Table 1. Band gap of some solids
Material	$E_g$ (eV)
YAl₂Si₂	0
americium	0
argon (Ar)	14.2
SrCsFe₄As₄	0